Values from experiment

- Au (80 K): volume thermal expansion coefficient (lab-measured) 32.1 10⁻⁶/K
- H2O (ice I, bulk measurement, smoothed, 260 K): volume thermal expansion coefficient (lab-measured) 152 10⁻⁶/K
- AlBr3 (mean over range, 81 to 195 K): volume thermal expansion coefficient (lab-measured) 150 10⁻⁶/K
- Mg2SiO4 (beta): volume thermal expansion coefficient (lab-measured) 20 10⁻⁶/K
- Al (600 K): volume thermal expansion coefficient (lab-measured) 84.9 10⁻⁶/K
- CdCl2 (mean over range, 293 to 423 K): volume thermal expansion coefficient (lab-measured) 73 10⁻⁶/K
- KCl (Fm-3m, B1, 195 to 298 K): volume thermal expansion coefficient (lab-measured) 101 10⁻⁶/K
- K (three times linear coefficient): volume thermal expansion coefficient (lab-measured) 249 10⁻⁶/K
- Sn: volume thermal expansion coefficient (lab-measured) 68.4 10⁻⁶/K
- KCl (sylvite, 298 K): volume thermal expansion coefficient (lab-measured) 110.9 10⁻⁶/K
- Hg (solid, 183.25 K): volume thermal expansion coefficient (lab-measured) 120 10⁻⁶/K
- CsCl: volume thermal expansion coefficient (lab-measured) 140 10⁻⁶/K